[lab-measured] La0.85Zn0.15FeO3 (powder, orthorhombic perovskite): unit cell = a = 5.56 Å, b = 7.86 Å, c = 5.55 Å